composition, source, band gap [eV]
"AgInSe2 (direct, bulk)", experimental, 1.2